HgGaInS4 exhibits a gap of 2.41 eV.

The gap in mercury oxide (HgO) amounts to 2.2 eV.